By experiment, one obtains for Pb4Sb6S13 (incongruent) a melting point of 582 °C.
Measurements on Ca(NO3)2(H2O)3 (congruent melting of the hydrate) yield a melting point of 51.1 °C.
Measurements on P (yellow phosphorus) yield a melting point of 44.1 °C.
Measurements on ZrI4 (in sealed tube) yield a melting point of 499 °C.
Measurements on P4O10 yield a melting point of 569 °C.
Measurements on S4N4 yield a melting point of 187 °C.
Measurements on CsV(SO4)2(H2O)12 (cubic alum, melts in its water of crystallization) yield a melting point of 82 °C.
Measurements on Pb5Ge3O11 (approximate) yield a melting point of 740 °C.